Values from experiment

According to lab measurements, Sm0.91Y0.09S (Fm-3m, NaCl type, along [100]) has a Young's modulus of 126.61 GPa.
In the laboratory, ZnSnAs2 shows a Young's modulus of 98 GPa.
According to lab measurements, Si (whisker, along its axis) has a Young's modulus of 165.7 GPa.
According to lab measurements, Al2O3 (ceramic, varies with manufacturing process) has a Young's modulus of 380 GPa.